Laboratory data

As measured, NaCl (for Na-Cl) is found to have a bond length of 2.815 Å. As measured, TeF4 (P212121, orthorhombic, shortest of five distances, terminal F, for Te-F) is found to have a bond length of 1.8 Å. Gd2Cl3N (shared tetrahedron edge, shortest Gd-Gd, for Gd-Gd) was studied experimentally, and its bond length equals 3.35 Å. As measured, Al2Si2O5(OH)4 (P1, kaolinite, mean over tetrahedral site T1, for Si-O) is found to have a bond length of 1.619 Å. MgSO4(H2O)5 (shortest metal-oxygen distance in octahedron, for Mg-O) was studied experimentally, and its bond length equals 2.038 Å. Ti2Nb6Cl14O4 (mean, inner O ligand, for Nb-O) was studied experimentally, and its bond length equals 2.026 Å. As measured, Fe2SiO4 (Pnma, olivine, one of four bonds in tetrahedron, for Si-O) is found to have a bond length of 1.634 Å. Ho (P63/mmc, A3 (hcp), shorter of two near-neighbour distances, for Ho-Ho, 298 K) was studied experimentally, and its bond length equals 3.486 Å. As measured, ZrOS (three Zr-O bonds of sevenfold coordination, for Zr-O) is found to have a bond length of 2.13 Å. S (P-1, cyclo-S14, triclinic, mean over the ring, for S-S, 173 K) was studied experimentally, and its bond length equals 2.053 Å. Cs2HfI6 (Fm-3m, K2PtCl6 type, for Hf-I) was studied experimentally, and its bond length equals 2.829 Å. As measured, P (black phosphorus, orthorhombic, bond between adjoining planes within a layer, for P-P) is found to have a bond length of 2.244 Å. Zr0.74Y0.26O1.87 (cubic, for Y-O) was studied experimentally, and its bond length equals 2.31 Å. K3Ta3B2O12 (P-62m, for B-O) was studied experimentally, and its bond length equals 1.364 Å. GeNiPd (PbFCl type, shortest, for Pd-Ge) was studied experimentally, and its bond length equals 2.45 Å. As measured, Eu2Si2O7 (RE Di E, mean over SiO4 tetrahedron, first Si site, for Si-O) is found to have a bond length of 1.62 Å.